Experimental results

Mn7(OH)8(AsO4)2 (allactite, Mn(3) site, to non-hydroxyl O, shortest, for Mn-O) by measurement -> bond length 2.229 Å